When Co2SiO4 (β (modified spinel), average silicon-oxygen distance, for Si-O) is measured, the bond length is 1.642 Å.